Reported measurements

Task: give the experimental result for BaAl12O19.
Answer: melting point 1860 °C

Q: What melting point has been measured for CaBr2 (orthorhombic)?
A: 760 °C.

Q: What melting point has been measured for OsF5(SeF4)?
A: 150 °C.

Q: What melting point has been measured for Ga3Lu5 (congruent)?
A: 1420 °C.

Task: give the experimental result for MgCr2O4 (Fd-3m, spinel).
Answer: melting point 2390 °C

Q: What melting point has been measured for Bi2Sr2CaCu2O8 (Bi-2212, incongruent, 0.2 atm oxygen partial pressure)?
A: 870 °C.

Task: give the experimental result for NH4HF2 (Pmna, orthorhombic F5_8).
Answer: melting point 126 °C

Task: give the experimental result for ScCl3 (AsI3 type).
Answer: melting point 966 °C

Task: give the experimental result for Ho2O3.
Answer: melting point 2395 °C

Task: give the experimental result for Nb3Ge2 (incongruent, peritectic).
Answer: melting point 2040 °C

Task: give the experimental result for LiAlSi2O6 (spodumene).
Answer: melting point 1410 °C

Task: give the experimental result for Mg7V6O22.
Answer: melting point 1162 °C

Task: give the experimental result for ThSi2 (tetragonal).
Answer: melting point 1850 °C

Q: What melting point has been measured for Mn?
A: 1250 °C.

Task: give the experimental result for I2.
Answer: melting point 112.5 °C

Q: What melting point has been measured for NH4N(NO2)2 (solid)?
A: 90 °C.

Q: What melting point has been measured for GeF2?
A: 112 °C.

Q: What melting point has been measured for LiAlSiO4 (β-eucryptite, incongruent)?
A: 1400 °C.

Task: give the experimental result for SF6 (under pressure, sublimes at 1 atm).
Answer: melting point -50.2 °C

Task: give the experimental result for KNO3.
Answer: melting point 334 °C

Q: What melting point has been measured for BaGa2GeS6 (trigonal)?
A: 983 °C.

Q: What melting point has been measured for NbO (cubic)?
A: 1936 °C.

Q: What melting point has been measured for (XeOF4)2VF5 (approximate)?
A: -37 °C.

Task: give the experimental result for YSi2.
Answer: melting point 1521 °C

Q: What melting point has been measured for Ga4Sb2Te3S4 (incongruent)?
A: 577 °C.

Q: What melting point has been measured for Na3PO4(H2O)12?
A: 65 °C.

Q: What melting point has been measured for Na2S (anhydrous)?
A: 1180 °C.

Task: give the experimental result for Rb2ZnF4.
Answer: melting point 640 °C

Q: What melting point has been measured for BrF2SbF6 (approximate)?
A: 130 °C.

Task: give the experimental result for Tl3AsS4.
Answer: melting point 425 °C

Task: give the experimental result for KHS (approximate).
Answer: melting point 450 °C

Task: give the experimental result for Nb5Si3 (I4/mcm, β, W5Si3 type, congruent).
Answer: melting point 2480 °C